Laboratory data

BaCO3 (witherite) was studied experimentally, and its heat capacity equals 89 J/(mol K).
As measured, XeF2 (solid, 298.15 K) is found to have a heat capacity of 75.6 J/(mol K).
As measured, Li2SiO3 (298 K) is found to have a heat capacity of 99.1 J/(mol K).
CaSO4 (298 K) was studied experimentally, and its heat capacity equals 99 J/(mol K).
As measured, InSb (F-43m, zincblende, 298 K) is found to have a heat capacity of 48.8 J/(mol K).
As measured, Si3N4 (ceramic, engineering ceramic, approximate) is found to have a heat capacity of 88.2 J/(mol K).
As measured, Na2SO4(H2O)10 (298 K) is found to have a heat capacity of 585.76 J/(mol K).
Pr (273 K) was studied experimentally, and its heat capacity equals 27.6 J/(mol K).
S (mean over 0-100 C, 273 to 373 K) was studied experimentally, and its heat capacity equals 21.8 J/(mol K).
As measured, Zr (α, hcp, 293 K) is found to have a heat capacity of 25.36 J/(mol K).
As measured, SiC is found to have a heat capacity of 29.2 J/(mol K).
Ga2O3 (298.15 K) was studied experimentally, and its heat capacity equals 91.2 J/(mol K).